Values from experiment

compound, source, Vickers hardness [kgf/mm²]
"Re (polycrystal, 99.9% pure, sintered, swaged, annealed)", lab-measured, 280
"Pt0.916W0.084 (polycrystal, annealed, typical value, composition converted from wt%)", lab-measured, 180